formula & method & Vickers hardness [kgf/mm²] \\
\hline
W ((100) face, 200 g load, grown on a Pintsch wire) & experiment & 362 \\
Ni4B3 (m-Ni4B3, monoclinic) & experiment & 1480 \\